Values from experiment

Measurements on GaP (77 K) yield a band gap of 2.32 eV.
By experiment, one obtains for CrSi2 (thermal gap, resistivity) a band gap of 0.32 eV.
Measurements on AgGaSe2 yield a band gap of 1.69 eV.
Measurements on HfO2 (film, stoichiometric film) yield a band gap of 5.7 eV.
Measurements on Cs2Hg3Se4 yield a band gap of 2.6 eV.
By experiment, one obtains for GaSb (0 K value from Varshni fit, 0 K) a band gap of 0.81 eV.
By experiment, one obtains for CuCl a band gap of 3.3 eV.
Measurements on AlSb (F-43m, zincblende, indirect, extrapolated to 0 K, 0 K) yield a band gap of 1.7 eV.
Measurements on SnTe (direct, 0 K) yield a band gap of 0.3 eV.
By experiment, one obtains for MoTe2 (2H) a band gap of 1.0 eV.
Measurements on CsCdDySe3 ((001) face, orthorhombic) yield a band gap of 2.51 eV.
Measurements on AlAs (indirect (X minimum), extrapolated to 0 K, 0 K) yield a band gap of 2.24 eV.